Laboratory data

TiO2 (P42/mnm, rutile, bulk, listed as optical band gap) | experimental | band gap 3.0 eV
C (extrapolated to 0 K, 0 K) | experimental | band gap 5.48 eV
Sr3AlSb3 | experimental | band gap 0.7 eV
PtS (P42/mmc, polycrystal, tetragonal, B17, thermal gap, p-type) | experimental | band gap 0.64 eV
Si (extrapolated to 0 K from fit of gap against temperature, 0 K) | experimental | band gap 1.17 eV
Cu2MnSnSe4 (I-4, kesterite, direct) | experimental | band gap 0.88 eV
CdP2 (β, tetragonal) | experimental | band gap 2.02 eV
(NH4)2In2Ge2Se8 (monoclinic) | experimental | band gap 1.95 eV
ZnTe (direct (Γ), extrapolated to 0 K, 0 K) | experimental | band gap 2.39 eV
MoO3 (298 K) | experimental | band gap 3.05 eV
SiO2 (amorphous, film, ALD film) | experimental | band gap 8.7 eV
Te (trigonal, 4.2 K) | experimental | band gap 0.34 eV